[measured] Sc2O3: formation enthalpy = -1908 kJ/mol
[measured] PbMoO4 (tetragonal, 298 K): formation enthalpy = -1053.1 kJ/mol
[measured] MoO2 (298 K): formation enthalpy = -550 kJ/mol
[measured] Na2MoO4 (298 K): formation enthalpy = -1466 kJ/mol
[measured] HgBr2 (orthorhombic, 298 K): formation enthalpy = -169.5 kJ/mol
[measured] Ca1.019Na0.136K0.006Al2.180Si6.820O18(H2O)7.33 (stilbite, 298 K): formation enthalpy = -11034 kJ/mol
[measured] FeP2 (relative to white phosphorus, 298 K): formation enthalpy = -221 kJ/mol
[measured] FeSO4(H2O)7: formation enthalpy = -3004.6 kJ/mol
[measured] Ga2Se3 (298 K): formation enthalpy = -406 kJ/mol
[measured] Ca9.88(PO4)5.73(CO3)0.27F2.03 (apatite, 298.15 K): formation enthalpy = -13511 kJ/mol
[measured] Co3O4 (298 K): formation enthalpy = -910 kJ/mol
[measured] Be(OH)2 (298 K): formation enthalpy = -907.5 kJ/mol
[measured] As2S3 (amorphous, 298.15 K): formation enthalpy = -66.9 kJ/mol
[measured] ZnTe (ZnS type, 298 K): formation enthalpy = -120 kJ/mol
[measured] Li3N (298 K): formation enthalpy = -165 kJ/mol
[measured] LiI (298 K): formation enthalpy = -271.26 kJ/mol